In the laboratory, CuSO4(H2O) shows a static permittivity of 7. In the laboratory, PrGaO3 (orthorhombic, at 1 MHz) shows a static permittivity of 24. According to lab measurements, GaAs (semi-insulating, microwave substrate) has a static permittivity of 12.9. In the laboratory, PbSc0.5Ta0.5O3 (film, sol-gel film on Pt/Si, 700 C, induced pyroelectric mode) shows a static permittivity of 900. According to lab measurements, SiO2 (quartz, at radio frequencies, along c) has a static permittivity of 4.27. In the laboratory, CaTi0.54Al0.23Ta0.23O3 (ceramic, microwave frequency) shows a static permittivity of 47. According to lab measurements, K0.475Na0.475Li0.05Nb0.95Ta0.05O3 (ceramic, perovskite, at 1 kHz, 298 K) has a static permittivity of 900. In the laboratory, Li0.75Fe1.75Ti0.5O4 (ceramic, spinel, low-loss sample) shows a static permittivity of 10. In the laboratory, Ta2O5 (amorphous, film, photo-CVD, UV annealed at 400 C) shows a static permittivity of 20. According to lab measurements, NH4H2PO4 (at 9.4 GHz, along a, 298 K) has a static permittivity of 55.3. According to lab measurements, LiNbO3 (R3c, LiNbO3 type, along c) has a static permittivity of 28. In the laboratory, LiTaO3 (298 K) shows a static permittivity of 43.